The bandgap is 2.4 eV in CdTm2S4, against 1.2 eV in OsSbS.